Reported measurements

## Nd(IO3)3(H2O)
Measured results
unit cell: a = 10.2 Å, b = 6.71 Å, c = 7.35 Å

## LiAl0.8Fe0.2(SiO3)2 (spodumene)
Measured results
unit cell: a = 9.49 Å, b = 8.43 Å, c = 5.23 Å

## Y2PdSi3 (powder, hexagonal, doubled AlB2-type cell)
Measured results
unit cell: a = 8.04 Å

## Ba3Sm(PO4)3 (I-43d, powder, eulytite)
Measured results
unit cell: a = 10.47 Å

## La0.16Y0.2Ca0.526Sr0.114MnO3 (300 K)
Measured results
unit cell: a = 5.36 Å, b = 5.37 Å, c = 7.58 Å

## Cu3In5Se9
Measured results
unit cell: a = 8.47 Å, c = 17.41 Å

## SrHfO3 (perovskite, distorted perovskite, multiple cell)
Measured results
unit cell: a = 8.15 Å, b = 8.15 Å, c = 8.15 Å

## Cu2MnSnSe4 (I-42m, stannite, 300 K)
Measured results
unit cell: a = 5.74 Å, c = 11.42 Å

## Bi6Fe2Ti3O18 (orthorhombic)
Measured results
unit cell: a = 5.49 Å, b = 5.5 Å

## Pu (β (monoclinic))
Measured results
unit cell: a = 9.28 Å, b = 10.46 Å, c = 7.86 Å

## CdEr4S7 (Y5S7 type)
Measured results
unit cell: c = 11.42 Å

## CdI2 (P63mc, Cd(OH)Cl type (C27))
Measured results
unit cell: a = 4.24 Å, c = 13.67 Å

## (H3O)V(P2O7)
Measured results
unit cell: a = 7.52 Å, b = 10.05 Å, c = 8.24 Å

## Ca4Si2O7F2 (cuspidine, mineral, some OH replacing F)
Measured results
unit cell: b = 10.43 Å, c = 7.55 Å

## Pb5SO8 (monoclinic)
Measured results
unit cell: b = 11.7 Å

## HoGa (powder, CrB type, 295 K)
Measured results
unit cell: a = 4.28 Å, b = 10.79 Å, c = 4.04 Å

## Rb2NaGdCl6 (tetragonal elpasolite)
Measured results
unit cell: a = 10.61 Å, c = 10.68 Å

## ThCo5 (P6/mmm, CaCu5 type)
Measured results
unit cell: a = 4.99 Å, c = 3.99 Å

## YF3 (orthorhombic)
Measured results
unit cell: a = 6.37 Å, b = 6.86 Å, c = 4.39 Å

## SeO2 (tetragonal)
Measured results
unit cell: a = 8.35 Å, c = 5.05 Å

## Cd0.96Zn0.04Te
Measured results
unit cell: a = 6.46 Å

## Al2Mg3 (I-43m, α-Mn type (χ phase))
Measured results
unit cell: a = 10.55 Å

## AgI (P63mc, wurtzite, 93 K)
Measured results
unit cell: a = 4.58 Å, c = 7.49 Å

## TiSi (yeite, FeB type)
Measured results
unit cell: a = 6.55 Å, b = 3.64 Å, c = 4.99 Å